| composition | linear thermal expansion coefficient [10⁻⁶/K], experimental |
|---|---|
| LuBO3 (calcite, along c) | 13 |
| Ge (273 to 373 K) | 5.75 |
| Bi (along c, 293 to 533 K) | 16.5 |
| WC | 5.09 |
| Fe2Si2O6 (orthoferrosilite, mean from room temperature, along b) | 10.9 |
| Tl (hexagonal) | 29.4 |
| AlN (P63mc, polycrystal, wurtzite) | 4.6 |
| Zr (α, along c, 673 K) | 11.72 |
| Al2O3 (ruby, Cr-doped (ruby), in the basal plane, 300 K) | 4.8 |
| Nd (600 K) | 8.1 |
| GaN (hexagonal) | 5.59 |
| C (polycrystal, graphite, HOPG, along c) | 27 |
| TiC (cubic, 298 to 1273 K) | 7.4 |
| Mg2Al4Si5O18 (ceramic, cordierite) | 1.55 |
| ThO2 (200 to 273 K) | 6.47 |
| Pu (β, body-centered monoclinic (mC34), phase stable 122 to 207 C) | 42 |
| PrBaCoCuO5 (P4/mmm, ceramic, tetragonal double perovskite, oxygen content 5+delta, delta not stated; mean value in air-sintered sample, 298 to 1173 K) | 17.4 |
| MgO (Fm-3m, periclase, 313 K) | 10.43 |
| Pb (polycrystal, cast, on heating, 293 to 373 K) | 29 |
| WC (hexagonal) | 4.5 |
| Co (293 K) | 12.08 |
| Mn3Zn0.5Ge0.5N (antiperovskite, antiferromagnetic phase, 350 to 530 K) | 3.07 |
| BeO (axis average (2a+c)/3, 301 to 747 K) | 7.43 |
| VC (473 K) | 6.6 |
| Ir (273 to 2023 K) | 9 |
| Si3N4 (ceramic, porous ceramic, 298 to 1273 K) | 3 |
| NbC (fcc) | 6.9 |
| CeB6 (298 to 1273 K) | 6.67 |
| TlCl (288 to 333 K) | 54.6 |
| ZnAl2O4 (spinel, listed for 800 °C) | 8.7 |
| PbI2 (along c) | 36 |
| SiO2 (quartz, along c, 298 K) | 7.8 |